Experimental results

Experiment gives HgF2 (cubic, 298 K) a formation enthalpy of -422.6 kJ/mol.
Experiments find that Nd2(SeO3)3 (298 K) has a formation enthalpy of -2841 kJ/mol.
Experiments find that Pr2(SeO3)3SeO2 (298.15 K) has a formation enthalpy of -3108.3 kJ/mol.
Experiment gives Ca3N2 a formation enthalpy of -455.6 kJ/mol.
Experiment gives GeO2 (298 K) a formation enthalpy of -538 kJ/mol.
Experiments find that UN (Fm-3m, rock-salt) has a formation enthalpy of -290.8 kJ/mol.
Experiments find that MgO (fine-crystalline, 298 K) has a formation enthalpy of -597.98 kJ/mol.
Experiments find that H3PO3 (298 K) has a formation enthalpy of -963.5 kJ/mol.
Experiment gives PbTe (cubic) a formation enthalpy of -68 kJ/mol.
Experiments find that HfN (298 K) has a formation enthalpy of -374 kJ/mol.
Experiments find that Al2S3 (α, 298 K) has a formation enthalpy of -724 kJ/mol.
Experiments find that CaI2 (298 K) has a formation enthalpy of -535.9 kJ/mol.
Experiment gives VC0.73 (298 K) a formation enthalpy of -92 kJ/mol.
Experiment gives Fe3Si (298 K) a formation enthalpy of -94.1 kJ/mol.
Experiment gives NbSi2 (298 K) a formation enthalpy of -138 kJ/mol.
Experiment gives Al8Cr5 (γ2) a formation enthalpy of -197 kJ/mol.
Experiment gives Zn(NO3)2(H2O)6 (tetragonal) a formation enthalpy of -2305 kJ/mol.
Experiment gives V3B4 (298 K) a formation enthalpy of -486.6 kJ/mol.
Experiments find that NaSb has a formation enthalpy of -66.2 kJ/mol.
Experiments find that WSi2 (tetragonal) has a formation enthalpy of -92.9 kJ/mol.
Experiment gives FeS2 (298 K) a formation enthalpy of -162.2 kJ/mol.
Experiment gives Cr2(SO4)3(H2O)18 (cubic, 298 K) a formation enthalpy of -8339.5 kJ/mol.
Experiments find that S (monoclinic, relative to orthorhombic S) has a formation enthalpy of 0.3 kJ/mol.
Experiment gives Al2O3 (α, 298 K) a formation enthalpy of -1678.5 kJ/mol.